Values from experiment

| composition | thermal conductivity [W/(m K)], measured |
|---|---|
| BN (film, hexagonal, 5 layers thick, in the basal plane, 298 K) | 250 |
| BeO (ceramic, density 2.8 g/cm3, 1273 K) | 20 |
| Fe2O3 (R-3c, haematite, along c, 298 K) | 12.1 |
| Li (polycrystal, 200 K) | 88 |
| Sb2Te3 (p-type, 300 K) | 1.63 |
| Cr (Im-3m, bcc, 1033 K) | 67 |
| Ca0.8Nd0.2MnO3 (873 K) | 1.3 |
| TaSi2 (298 K) | 21.8 |
| Gd1.8Yb0.2Zr2O7 (lowest value reached) | 0.92 |
| MoSi2 (ceramic, about 93% dense, 1200 K) | 17 |
| Fe (Armco iron (commercial purity), mean of 10 measurements, 311 K) | 72.558 |
| Cu (commercial purity, 293 K) | 400 |
| As (300 K) | 50 |
| Zn (commercial rolled, 293 K) | 108 |
| Zr0.5Hf0.5CoSb0.8Sn0.2 (F-43m, half-Heusler, total, p-type, arc-melted alloy, 1000 K) | 3.6 |
| Sn (I41/amd, β, 293 K) | 65 |
| Pt0.442Rh0.558 (773 K) | 69 |
| V2AlC (lattice part, 298 K) | 19 |
| PbS (natural, n(300 K) = 1.48e17 cm-3, 100 K) | 5.5 |
| Au (approximate, near room temperature, 298 K) | 293 |
| Mg3Si2O5(OH)4 (chrysotile) | 5.3 |
| Ag (99.9% pure, 293 K) | 411 |
| MgAl2O4 (Fd-3m, spinel, natural crystal, 100 K) | 98 |
| YAlO3 (along c, 101 K) | 77.6 |